Experimental results

compound, source, thermal conductivity [W/(m K)]
"Pu (α, high purity, 300 K)", lab-measured, 6
"(NaSi)0.18(CaAl)0.82AlSi2O8 (anorthite, 298 K)", lab-measured, 1.75
"TiO2 (rutile, along c, 298 K)", lab-measured, 9.67
"Al2O3 (ceramic, 99.5% alumina, 573 K)", lab-measured, 18.7
"BaTiO3 (ceramic, 3.4% porosity, 750 K)", lab-measured, 2.2
PtSb2 (300 K), lab-measured, 39
"MoAlB (ceramic, hot-pressed, up to 96.7% dense)", lab-measured, 29.21
Mo (1473 K), lab-measured, 92
Zr (373 K), lab-measured, 20.4
"ZrSiO4 (ceramic, zircon, 1273 K)", lab-measured, 3.7216
Ta (600 K), lab-measured, 66.6
"As (film, black arsenic, 124 nm thick, along armchair, 350 K)", lab-measured, 3